Measured properties

In the laboratory, Si (acceptor, approximate value, for Co) shows a defect level below the conduction band of 0.4 eV.
According to lab measurements, Si (acceptor, for Zn-Fe pair) has a defect level below the conduction band of 0.47 eV.
According to lab measurements, GaN (film, donor, produced by 1-MeV electron irradiation, for N vacancy) has a defect level below the conduction band of 0.06 eV.
According to lab measurements, ZnS (donor, Al on Zn site, for Al) has a defect level below the conduction band of 0.1 eV.
According to lab measurements, Si (acceptor, doubly negative charge state, for vacancy) has a defect level below the conduction band of 0.11 eV.
In the laboratory, GaN (acceptor, Mn 3+/2+, n-type, lattice relaxation included, Burstein-Moss corrected, for Mn) shows a defect level below the conduction band of 1.7 eV.
According to lab measurements, GaN (P63mc, wurtzite, deep acceptor, for Fe) has a defect level below the conduction band of 0.7 eV.
According to lab measurements, Ge (acceptor, for Fe) has a defect level below the conduction band of 0.27 eV.